Experimental results

Measurements on Pt (initial heat, per mole of gas molecules, for O2) yield a heat of adsorption of 70 kcal/mol. Measurements on Ni (metal-hydrogen bond energy, relative to free H atoms, for H) yield a heat of adsorption of 67.1 kcal/mol. By experiment, one obtains for Fe (film, initial heat, adsorption state uncertain, for H2, 90 K) a heat of adsorption of 28 kcal/mol. Measurements on W ((123) face, initial heat, for H2) yield a heat of adsorption of 39 kcal/mol. By experiment, one obtains for Li0.54Na0.33(AlO2)(SiO2)1.35 (zeolite X, zero coverage, evacuated at 400 C, partly decationized, for C2H4) a heat of adsorption of 8.9 kcal/mol. Measurements on C (powder, graphite, graphitized carbon black, zero-coverage limit, for Kr, 245.2 to 307.2 K) yield a heat of adsorption of 3.075 kcal/mol. By experiment, one obtains for C (powder, uncoated graphitized carbon, low coverage, for aniline, 373 to 423 K) a heat of adsorption of 13.1 kcal/mol. By experiment, one obtains for Ni ((111) face, initial heat, for C2H4) a heat of adsorption of 13 kcal/mol.